For CsCdAuS2, the gap is around 3.06 eV.

Ta3Au has no gap: it is a metal.